Values from experiment

| composition | heat of fusion [kcal/mol], measured |
|---|---|
| Tb | 2.5 |
| Ce | 1.3 |
| MoF6 | 1 |
| Ni (β) | 4.2 |
| Cd (A3) | 1.5 |
| Ce | 1.2 |
| Si (crystalline) | 12 |
| TcO3F | 5.4 |
| Te (β) | 4.3 |
| FClO2 (solid) | 1.4 |
| Bi | 2.6 |
| CdTe | 11 |